Laboratory data

Task: give the experimental result for Cu3AsS4 (I-42m, at 400 nm, luzonite, mean over grains, unpolarised, natural mineral).
Answer: reflectance 27.5 %

Task: give the experimental result for Cu3AsS4 (at 540 nm, enargite, maximum).
Answer: reflectance 26 %

Q: What reflectance has been measured for Pt (film, at 700 nm, electrolytically deposited)?
A: 69 %.

Q: What reflectance has been measured for Ag3Pb6Sb11S24 (P21/c, at 640 nm, ramdohrite, R1, lower of two polarised values)?
A: 34 %.

Q: What reflectance has been measured for MgV2O4 (Fd-3m, at 546 nm, magnesiocoulsonite, spinel, natural mineral)?
A: 13.7 %.

Task: give the experimental result for Cr (Im-3m, at 500 nm, bcc).
Answer: reflectance 67 %

Task: give the experimental result for GeO2 (P42/mnm, at 546 nm, argutite (rutile type)).
Answer: reflectance 10.97 %

Task: give the experimental result for Al (at 2480 nm).
Answer: reflectance 98.17 %